Measured properties

When TiO2 (acceptor, Sn4+ dopant, for Sn) is measured, the defect level below the conduction band is 0.4 eV.
Researchers measured Si (donor (0/+), E65 level, tentative assignment, DLTS activation energy, for COH complex) and found that its defect level below the conduction band is 0.12 eV.